Q: What hyperfine field has been measured for Fe0.413Co0.587 (powder, average field, ball-milled nanocrystalline, 60 wt% Co, for Fe, 300 K)?
A: 34 T.

Task: give the experimental result for Fe2O3 (maghemite, sextet with isomer shift 0.48 mm/s, for Fe, 4.2 K).
Answer: hyperfine field 52 T

Task: give the experimental result for Gd2Fe14B (16k1 site, for Fe, 85 K).
Answer: hyperfine field 33 T

Task: give the experimental result for Tb3Fe26Cr3 (polycrystal, site group 3 (Fe8, Fe9), for Fe, 4.2 K).
Answer: hyperfine field 26 T

Task: give the experimental result for Y2Fe14B (4c site, for Fe, 298 K).
Answer: hyperfine field 27 T

Q: What hyperfine field has been measured for Gd2Co7B3 (Co 6i1 site, second of two signals, for Co, 4.2 K)?
A: 4.9 T.

Task: give the experimental result for Gd2Fe14B (Gd site 4g, zero applied field, average of powder and single crystal, for Gd).
Answer: hyperfine field 28 T

Q: What hyperfine field has been measured for Fe0.744Mn0.256 (hcp, extrapolated to 0 K, cold rolled, for Fe, 0 K)?
A: 1.6 T.

Task: give the experimental result for Gd2Sn2O7 (Fd-3m, pyrochlore, approximate value, for Gd, 0.027 K).
Answer: hyperfine field 30 T

Q: What hyperfine field has been measured for Fe (Co-59 impurity in Fe host, for Co, 4.2 K)?
A: 30 T.

Task: give the experimental result for Fe3O4 (Fd-3m, magnetite, Fe2.5+ (octahedral) sextet, accessory magnetite in natural chrysotile, for Fe, 298 K).
Answer: hyperfine field 46 T

Task: give the experimental result for BaFe12O19 (powder, hexaferrite, 2a site, for Fe, 300 K).
Answer: hyperfine field 51 T

Q: What hyperfine field has been measured for LaCo12B6 (Co in domain-wall centre, for Co, 4.2 K)?
A: 2.5 T.

Q: What hyperfine field has been measured for Fe2O3 (γ (maghemite), A-site Fe3+, for Fe, 298 K)?
A: 50 T.

Q: What hyperfine field has been measured for Tb3Fe27Cr2 (polycrystal, site group 5 (Fe2, Fe4), for Fe, 4.2 K)?
A: 20 T.

Task: give the experimental result for EuSe (ferromagnetic NNNN spin structure, for Eu).
Answer: hyperfine field 33 T

Task: give the experimental result for EuC6 (for Eu).
Answer: hyperfine field 11 T

Q: What hyperfine field has been measured for Fe0.55Mn0.325Al0.125 (powder, fcc, mean of field distribution, disordered quenched alloy, nominal composition, for Fe, 298 K)?
A: 0.94 T.

Q: What hyperfine field has been measured for Fe77B15Sc8 (amorphous, average of field distribution, for Fe, 4.2 K)?
A: 24 T.

Task: give the experimental result for Zn0.45Fe2.55O4 (powder, spinel, tetrahedral A site, fine co-precipitated powder, for Fe, 298 K).
Answer: hyperfine field 46 T

Q: What hyperfine field has been measured for Fe65Si35 (amorphous, mean over Fe sites, for Fe, 0 K)?
A: 16 T.

Task: give the experimental result for Fe (dilute impurity in iron host, for La).
Answer: hyperfine field 46 T

Task: give the experimental result for Pd2MnSb (Fm-3m, polycrystal, L2_1, dilute 111Cd probe at Sb site, for Cd, 20 K).
Answer: hyperfine field 24 T

Task: give the experimental result for Fe2O3 (R-3c, hematite, natural hematite in claystone, 6.1 m depth, for Fe).
Answer: hyperfine field 51 T

Q: What hyperfine field has been measured for Fe3Si (Fm-3m, DO3, first of two Fe sites, for Fe)?
A: 31 T.

Task: give the experimental result for Fe7(Se0.85Te0.15)8 (B site, for Fe, 298 K).
Answer: hyperfine field 17 T

Task: give the experimental result for YCo4B (B site, for B, 4.2 K).
Answer: hyperfine field 0.73 T

Task: give the experimental result for Fe3O4 (Fd-3m, inverse spinel, A-site Fe3+, for Fe, 298 K).
Answer: hyperfine field 49 T

Q: What hyperfine field has been measured for ZrFe2 (Fd-3m, cubic Laves, second of two magnetic subspectra, for Fe, 298 K)?
A: 21 T.

Q: What hyperfine field has been measured for Li0.25Zn0.5Fe2.25O4 (spinel, A-site, for Fe, 300 K)?
A: 44 T.

Task: give the experimental result for Fe3O4 (magnetite, sextet 1, natural mineral in eulysite, for Fe, 298 K).
Answer: hyperfine field 48 T

Task: give the experimental result for Fe16N2 (α'', site I' (second Fe neighbour of N), in aged Fe-N martensite, for Fe).
Answer: hyperfine field 31 T